AgF
Band gap: 2.8 eV

CdAg
Band gap: 0 eV